AlTh₂
Band gap: 0 eV

ThIrSi
Band gap: 0 eV

RhTh
Band gap: 0 eV

Ru₂Th
Band gap: 0 eV